KCl (Fm-3m, rock salt, Hill average of single-crystal elastic constants, 297 K) was studied experimentally, and its longitudinal speed of sound equals 3.928 km/s. ZnS was studied experimentally, and its longitudinal speed of sound equals 5.47 km/s. BN (hexagonal) was studied experimentally, and its longitudinal speed of sound equals 5.03 km/s. As measured, SiO2 (polycrystal, coesite, bulk density 2.81 g/cm3) is found to have a longitudinal speed of sound of 7.6 km/s. As measured, Ca3Cr2(SiO4)3 (Ia-3d, uvarovite (garnet)) is found to have a longitudinal speed of sound of 8.6 km/s. As measured, Ta (quasi-isotropic, 298 K) is found to have a longitudinal speed of sound of 4.113 km/s. LiIn (along [110], 293 K) was studied experimentally, and its longitudinal speed of sound equals 3.82 km/s. MgO (Fm-3m, periclase, isotropic average from single-crystal data, 298 K) was studied experimentally, and its longitudinal speed of sound equals 9.692 km/s. H2O (P63/mmc, ice Ih, 273 K) was studied experimentally, and its longitudinal speed of sound equals 3.8 km/s. As measured, AlSb (F-43m, zincblende, along [100]) is found to have a longitudinal speed of sound of 4.528 km/s. As measured, Ta is found to have a longitudinal speed of sound of 4.14 km/s. As measured, Sr0.5Ba0.5Nb2O6 (4mm, along [001]) is found to have a longitudinal speed of sound of 5.5 km/s. As measured, SiO2 (α, along a) is found to have a longitudinal speed of sound of 5.7 km/s. LiF (along [110], 293 K) was studied experimentally, and its longitudinal speed of sound equals 7.37 km/s. As measured, (Mg0.91Fe0.085)2SiO4 (olivine, Hill average of single-crystal constants, 298 K) is found to have a longitudinal speed of sound of 8.481 km/s. As measured, Fe (Im-3m, bcc, 298 K) is found to have a longitudinal speed of sound of 5.9 km/s. As measured, BaSO4 (298 K) is found to have a longitudinal speed of sound of 4.3 km/s. As measured, W (isotropic average from single-crystal elastic constants, 473 K) is found to have a longitudinal speed of sound of 5.187 km/s.